Laboratory data

- Cu2SnTe3 (conductivity, metallic conduction): resistivity (measured) 76.923 μΩ cm
- Cu0.046Ni0.954 (polycrystal, 293 K): resistivity (measured) 12.5 μΩ cm
- Pb (95 K): resistivity (measured) 6.1 μΩ cm
- Cu (273 K): resistivity (measured) 1.5 μΩ cm